Experimental results

formula, source, work function [eV]
Ag (mean of literature values), experimental, 4.7
"Rh (film, clean film prepared in ultrahigh vacuum)", experimental, 4.98
Cs (average of literature values), experimental, 1.93
Al, experimental, 4.26
C (vitreous carbon), experimental, 4.8
Te, experimental, 4.98
"Cd (P63/mmc, hexagonal close-packed)", experimental, 4.07
TiB2 (thermionic constant term), experimental, 3.88
"Rb (polycrystal, not well substantiated)", experimental, 2.16
Bi, experimental, 4.24
V, experimental, 4.4
TaC (vacuum work function), experimental, 3.7
"VSi2 (approximate, 1600 K)", experimental, 3.2
Cd (hcp), experimental, 4.07
"Pt (clean surface in vacuum, average value)", experimental, 5.3
Pb, experimental, 4.2
Y2O3, experimental, 2
InSb, experimental, 4.62
La2O3 (apparent (Richardson) work function), experimental, 3.18
"W (W0 in W = W0 + alpha T, extrapolated to 0 K)", experimental, 4.5
"La0.2Y0.8B6 (polycrystal, effective, extrapolated to 0 K from 1480-1775 K)", experimental, 3.33
K, experimental, 2.12
Yb, experimental, 2.7
"Ge (Fd-3m, diamond, 300 K)", experimental, 4.4